composition	piezoelectric coefficient d11 (measured) [pC/N]
Sr3NbGa3Si2O14 (langasite type, 298 K)	5.4
SiO2 (quartz, opposite sign convention or handedness)	-2.25
La3Ga5.5Ta0.5O14 (langasite type, 298 K)	6.4
SiO2 (α-quartz, right-handed quartz)	-2.31
SiO2 (quartz)	2.26
SiO2 (α-quartz, adiabatic, about 10 kHz, 293 K)	2.31
SiO2 (α-quartz, left-handed quartz)	2.3
SiO2 (α-quartz)	2.31
Ca3TaGa3Si2O14 (langasite type, 290 K)	-4.03
LiH3(SeO3)2	23.2
SiO2 (quartz, magnitude only, sign depends on axis convention)	2.25
La3Nb0.5Ga5.3Al0.2O14 (P321, langasite type, 298 K)	6.9
SiO2 (quartz, effective coefficient, x-cut)	2.17
Sr3NbGa3Si2O14 (P321, langasite type, 298 K)	5.4
Ca3TaGa3Si2O14 (langasite type, ordered, 298 K)	4.6
La3Ga5SiO14 (langasite type, 298 K)	6.2